Experimental results

- TiO2 (Pbca, brookite, red light, greatest principal value): refractive index (experimental) 2.644
- PbF2 (at 589 nm, cation coordination 8, mean if anisotropic): refractive index (experimental) 1.766
- NaI (doped with 0.1% Tl): refractive index (experimental) 1.85
- ThOF2 (film, at 632 nm): refractive index (experimental) 1.5
- CdS (P63mc, at 1150 nm, wurtzite, in the basal plane): refractive index (experimental) 2.32
- KH2PO4 (at 546 nm, tetragonal (-42m), along c): refractive index (experimental) 1.47
- LiI (at 589 nm, 298 K): refractive index (experimental) 1.955
- Al2O3 (film, at 550 nm): refractive index (experimental) 1.54
- Mg7(PO4)2(OH)8 (at 589 nm, greatest principal value): refractive index (experimental) 1.609
- CuGaS2 (I-42d, at 10000 nm, in the basal plane): refractive index (experimental) 2.4429
- Pb5(AsO4)3Cl (at 589 nm, mimetite, in the basal plane, 298 K): refractive index (experimental) 2.135
- CdS (P63mc, at 10600 nm, greenockite, in the basal plane): refractive index (experimental) 2.212
- Mg6Cr2(CO3)(OH)16(H2O)4 (P63/mmc, at 589 nm, barbertonite, in the basal plane): refractive index (experimental) 1.557
- NaAl3(PO4)2(OH)4(H2O)2 (P41212, at 589 nm, wardite, in the basal plane): refractive index (experimental) 1.59
- MgSiO3 (at 589 nm, enstatite, least principal value): refractive index (experimental) 1.64
- CaZn2(PO4)2(H2O)2 (Pmma, at 589 nm, scholzite, middle principal value): refractive index (experimental) 1.586
- PbCl2 (at 546.1 nm, middle principal value): refractive index (experimental) 2.2172
- CuFe6(PO4)4(OH)8(H2O)4 (P-1, at 589 nm, chalcosiderite, greatest principal value): refractive index (experimental) 1.844
- Ca2Zn4Fe8(PO4)9(OH)9(H2O)16 (at 589 nm, jungite): refractive index (experimental) 1.664
- Al2O3 (R-3c, at 124069 nm, sapphire, in the basal plane): refractive index (experimental) 3.0941
- Na0.75Ca0.25Al1.25Si2.75O8 (at 589 nm, plagioclase (oligoclase), natural, An25, middle principal value): refractive index (experimental) 1.5458
- Al6Si2O13 (at 589 nm, mullite, artificial, free of Fe2O3 and TiO2, middle principal value): refractive index (experimental) 1.644
- HfO2 (film, ion-assisted electron-beam evaporated): refractive index (experimental) 2.19
- PbClF (P4/nmm, at 589 nm, matlockite, greatest principal value): refractive index (experimental) 2.145
- Si (crystalline, near infrared, about 1.2-2.4 um, rounded): refractive index (experimental) 3.45
- Tl2Fe(SeO4)2(H2O)6 (at 589 nm, greatest principal value): refractive index (experimental) 1.6589
- Bi (at 589.3 nm, bulk metal): refractive index (experimental) 1.9
- Al2O3 (R-3c, sapphire, typical value, along c): refractive index (experimental) 1.76
- PbF2 (at 587 nm): refractive index (experimental) 1.76
- SnO2 (film, at 700 nm, hydrolysis-deposited, approximate value): refractive index (experimental) 2
- LiAlSi2O6 (at 589 nm, β-spodumene, along c): refractive index (experimental) 1.523
- Si (film, at 2000 nm, coating material, approximate wavelength (near infrared)): refractive index (experimental) 3.3